- AlF3 (298 K): formation enthalpy (measured) -1511.1 kJ/mol
- PbO2 (tetragonal, 298 K): formation enthalpy (measured) -277.4 kJ/mol
- WCl5: formation enthalpy (measured) -513 kJ/mol
- Mg(ClO4)2(H2O)2: formation enthalpy (measured) -1218.7 kJ/mol
- Mg(ClO4)2 (298 K): formation enthalpy (measured) -588.3 kJ/mol
- NiSi2 (298 K): formation enthalpy (measured) -92.9 kJ/mol
- Ta2Al3 (298 K): formation enthalpy (measured) -94.6 kJ/mol
- Tl5Te2I (298 K): formation enthalpy (measured) -301.1 kJ/mol
- CoSi: formation enthalpy (measured) -100.42 kJ/mol
- K2PdCl4 (P4/mmm, 298.15 K): formation enthalpy (measured) -1095 kJ/mol
- Al2Te3 (298 K): formation enthalpy (measured) -318.8 kJ/mol
- KReO4 (298.15 K): formation enthalpy (measured) -1104 kJ/mol
- AgI: formation enthalpy (measured) -63.42 kJ/mol
- H2O (P63/mmc, ice I (hexagonal), 273 K): formation enthalpy (measured) -292.72 kJ/mol
- NbSi2: formation enthalpy (measured) -138.2 kJ/mol
- Ca3(PO4)2 (β, 298 K): formation enthalpy (measured) -4137.6 kJ/mol
- NbBr5 (298 K): formation enthalpy (measured) -556.1 kJ/mol
- Rb2PtCl6 (298 K): formation enthalpy (measured) -1245.6 kJ/mol
- NiBr2 (CdI2 type): formation enthalpy (measured) -212 kJ/mol
- MoO3 (298 K): formation enthalpy (measured) -745 kJ/mol
- La2WO6: formation enthalpy (measured) -2807 kJ/mol
- Ba(ReO4)2(H2O)4: formation enthalpy (measured) -3368 kJ/mol
- MnF2 (298 K): formation enthalpy (measured) -854.4 kJ/mol
- Ca2P2O7 (α, 298 K): formation enthalpy (measured) -3336.7 kJ/mol